Laboratory data

formula, source, microindentation hardness [kgf/mm²]
"NiAs2 (pararammelsbergite, natural mineral, mean value)", measured, 772
TiN, measured, 1900